Values from experiment

composition, source, exciton binding energy [meV]
CuCl (Z3 exciton), lab-measured, 190
CuCl (free exciton), lab-measured, 190
"C (Fd-3m, diamond, indirect free exciton)", lab-measured, 80
"AlAs (F-43m, zincblende)", lab-measured, 20
GaP (ground-state exciton effective Rydberg), lab-measured, 20.5
GaN (free exciton), lab-measured, 28
Ge (ground state n = 1), lab-measured, 4.15
AlN (A exciton), lab-measured, 48